Measured properties

formula, source, unit cell
"BaAgF4 (I4/mcm, KBrF4 type)", experimental, "a = 6.038 Å, c = 11.46 Å"
"BaSe (Fm-3m, rock-salt, 298 K)", experimental, a = 6.6 Å
"(NH4)2Fe2(SO4)3 (P213, langbeinite)", experimental, a = 10.068 Å
Rb12In4P8 (triclinic), experimental, "a = 9.397 Å, b = 12.5 Å, c = 15.927 Å"